In the laboratory, AgGaS2 (d36 (= d14 = d25)) shows a second-harmonic coefficient of 12 pm/V.
In the laboratory, ZnGeP2 shows a second-harmonic coefficient of 69 pm/V.
According to lab measurements, LiNbO3 (d33) has a second-harmonic coefficient of -27 pm/V.
According to lab measurements, ZnO (d31) has a second-harmonic coefficient of 1.7 pm/V.
According to lab measurements, Se (at 28000 nm, trigonal, d11) has a second-harmonic coefficient of 184 pm/V.
According to lab measurements, NH4H2PO4 (d36) has a second-harmonic coefficient of 0.57 pm/V.
In the laboratory, RbH2PO4 (at 1060 nm, d14) shows a second-harmonic coefficient of 0.39 pm/V.
According to lab measurements, KNbO3 (at 1064 nm, orthorhombic, d31) has a second-harmonic coefficient of 11.9 pm/V.